{"formula": "SiC (four-coordinate structure)", "source": "experimental", "cohesive energy [kcal/mol]": 295}
{"formula": "Er (heat of sublimation at 25 C, 298 K)", "source": "experimental", "cohesive energy [kcal/mol]": 76.086}
{"formula": "Ag (heat of vaporization to atoms)", "source": "experimental", "cohesive energy [kcal/mol]": 69.1}
{"formula": "Ti", "source": "experimental", "cohesive energy [kcal/mol]": 112.6}
{"formula": "Ca (0 K)", "source": "experimental", "cohesive energy [kcal/mol]": 42.1}
{"formula": "Fe (heat of sublimation, approximate)", "source": "experimental", "cohesive energy [kcal/mol]": 94}
{"formula": "Ta (0 K)", "source": "experimental", "cohesive energy [kcal/mol]": 186.6}
{"formula": "Mg (enthalpy of sublimation)", "source": "experimental", "cohesive energy [kcal/mol]": 35.6}
{"formula": "Au (Fm-3m, fcc, sublimation enthalpy at 298 K, 298 K)", "source": "experimental", "cohesive energy [kcal/mol]": 90.49}
{"formula": "La (enthalpy of atomisation at 298 K, 298 K)", "source": "experimental", "cohesive energy [kcal/mol]": 103.1}
{"formula": "Rb2O (experimental atomization energy per formula unit)", "source": "experimental", "cohesive energy [kcal/mol]": 179.8}
{"formula": "Ni (heat of sublimation to free atoms, 298 K)", "source": "experimental", "cohesive energy [kcal/mol]": 101}